Reported measurements

[measured] Xe2SO3F3AsF6 (P21/c, oxygen bridging to Xe, for S-O): bond length = 1.47 Å
[measured] NaClO3 (for Cl-O): bond length = 1.46 Å
[measured] PbO (α, red, tetragonal, for Pb-O): bond length = 2.3 Å
[measured] Al2Si2O5(OH)4 (nacrite, mean over the six bonds of site Al1, for Al-O): bond length = 1.915 Å
[measured] RbMnCl3(H2O)2 (β, water H2O(2), first H, for O-H): bond length = 0.85 Å
[measured] CsNiF3 (high-pressure form, M-F within face-sharing octahedra, for Ni-F): bond length = 2.034 Å
[measured] PdP2 (C2/c, PdP2 type, one of two bonds, for P-P, 298 K): bond length = 2.224 Å
[measured] HgF2 (CaF2 type, for Hg-F): bond length = 2.398 Å
[measured] LaC2 (for C-C): bond length = 1.303 Å
[measured] Pd (for Pd-Pd, 298 K): bond length = 2.751 Å
[measured] KAl2(AlSi3O10)(OH)2 (C2/c, muscovite, mean, 12-coordinate K, for K-O): bond length = 3.1 Å
[measured] PbMo6Se8 (mean distance within Mo6 cluster, for Mo-Mo): bond length = 2.72 Å
[measured] NiO (Fm-3m, NaCl type, for Ni-O): bond length = 2.084 Å
[measured] La0.5Ca0.5MnO3 (long bond of Mn3+ octahedra, approximate, low-temperature charge-ordered state, for Mn-O): bond length = 2.07 Å
[measured] NbI4 (α, bridging iodine, shorter distance, for Nb-I): bond length = 2.74 Å
[measured] (NH4)2PdCl4 (for Pd-Cl): bond length = 2.299 Å
[measured] NH4HF2 (solid, F...F distance across hydrogen bond in HF2 ion, for F-F): bond length = 2.269 Å
[measured] Bi1.8Ce0.2Mo3O12 (powder, ordered defect scheelite, Mo(1)-O(10)' bond, longest of five, for Mo-O): bond length = 2.27 Å
[measured] CaAl2Si2O8 (primitive anorthite, shortest cation-oxygen distance, Ca(zi) site, for Ca-O): bond length = 2.3 Å
[measured] LaOCl (P4/nmm, PbFCl type, to four Cl, for La-Cl): bond length = 3.18 Å
[measured] MoCl3 (metal-metal bonded pair in distorted CrCl3-like layer structure, for Mo-Mo): bond length = 2.76 Å
[measured] Mg (P63/mmc, hcp, for Mg-Mg, 298 K): bond length = 3.2 Å
[measured] SiO2 (amorphous, for Si-O, 298 K): bond length = 1.626 Å
[measured] MgO (for Mg-O): bond length = 2.1 Å